Laboratory data

formula & method & Poisson's ratio \\
\hline
GaN (298 K) & experiment & 0.183 \\
YBa2Cu3O7 (ceramic, oxygen content 7-x) & experiment & 0.21 \\
MnAs (from measured elastic constants, load in basal plane, transverse strain along c, in the basal plane) & experiment & 0.08 \\
Al2O3 (polycrystal, trigonal, polycrystal average from single-crystal data, 293 K) & experiment & 0.233 \\
Si3N4 (ceramic, hot isostatically pressed) & experiment & 0.29 \\
K (cubic, 298 K) & experiment & 0.3874 \\
Pb (quasi-isotropic, 298 K) & experiment & 0.4136 \\
SiO2 (amorphous, fused silica, flame fused quartz, Type II) & experiment & 0.17 \\
Cr (Im-3m, bcc) & experiment & 0.21 \\
InSb (F-43m, sphalerite) & experiment & 0.27 \\
Th (induction melted, 298 K) & experiment & 0.27 \\
Fe80B20 (amorphous, 293 K) & experiment & 0.3 \\
AuSn (P63/mmc, δ, bulk specimen) & experiment & 0.3 \\
Al2O3 (ceramic, 99% Al2O3 ceramic) & experiment & 0.23 \\
SiO2 (α-quartz, adiabatic, Hill average from single-crystal elastic constants, 298 K) & experiment & 0.077 \\
Pb (298 K) & experiment & 0.39 \\
Cu (polycrystal, commercial-purity copper C12300, 298 K) & experiment & 0.33 \\
BeO (polycrystal, 298 K) & experiment & 0.22 \\
Ge (along [100], 300 K) & experiment & 0.26 \\
Nd (P63/mmc, approximately A3 (hexagonal)) & experiment & 0.306 \\
Si ((111) face, face is wafer orientation) & experiment & 0.262 \\
Zn (P63/mmc, hcp (Mg type)) & experiment & 0.29 \\
Mg9(SiO4)4(OH)2 (clinohumite, Hill average of single-crystal elastic constants) & experiment & 0.26 \\
NaBrO3 (cubic, Hill average of single-crystal constants, adiabatic, 300 K) & experiment & 0.263 \\
C (Fd-3m, diamond, isotropic aggregate from single-crystal data) & experiment & 0.07 \\
SiO2 (amorphous) & experiment & 0.17 \\
Y (275 K) & experiment & 0.241 \\
Pt (annealed, 473 K) & experiment & 0.389 \\